Researchers measured Si (whisker) and found that its Young's modulus is 165.7 GPa. When Ti0.47V0.53 (Im-3m, polycrystal, β (bcc), VRH average of measured single-crystal constants) is measured, the Young's modulus is 100.9 GPa. Researchers measured SiO2 (amorphous, quartz glass fibre, 99.9% pure) and found that its Young's modulus is 78 GPa. Researchers measured Ti (P63/mmc, hcp) and found that its Young's modulus is 106 GPa. Researchers measured MgAl2O4 (ceramic) and found that its Young's modulus is 290 GPa. When Fe3O4 (magnetite, 296 K) is measured, the Young's modulus is 211 GPa. When B4C (ceramic, hot-pressed armor-grade) is measured, the Young's modulus is 465 GPa. Researchers measured Al2O3 (crystalline state) and found that its Young's modulus is 380 GPa. Researchers measured Pt (298 K) and found that its Young's modulus is 165 GPa. Researchers measured Al2O3 (polycrystal, extruded and sintered fibre, 1323 K) and found that its Young's modulus is 265 GPa. When Al2O3 (R-3c, ceramic, α, 99.5% purity commercial ceramic) is measured, the Young's modulus is 375 GPa. Researchers measured Cu (Fm-3m, fcc, annealed) and found that its Young's modulus is 128.7 GPa.